Q: What core-level binding energy has been measured for ZnTe (2p3/2, for Zn)?
A: 1022 eV.